PbLu3Nb6Cl15O6 (Pn-3, X-ray density, 293 K) by measurement -> density 4.812 g/cm³
Sm2(SO4)3(H2O)8 (C2/c, monoclinic) by measurement -> density 2.93 g/cm³
FeSO4(H2O)5 (siderotile) by measurement -> density 2.2 g/cm³
P3N5 (γ) by measurement -> density 3.65 g/cm³
Cu3TbTe3 (P-3, trigonal) by measurement -> density 7.083 g/cm³
FeWO4 (P2/c, ferberite, specific gravity) by measurement -> density 7.5 g/cm³
PbS (galena, average for natural mineral samples) by measurement -> density 7.5 g/cm³
LiBH4 (orthorhombic, 298 K) by measurement -> density 0.66 g/cm³